- TiC0.67 (above anomalous change at 2080 C, for C, 2353 to 2993 K): diffusion prefactor D0 (measured) 144 cm²/s
- MgO (Fm-3m, rocksalt, for Cr): diffusion prefactor D0 (measured) 0.001 cm²/s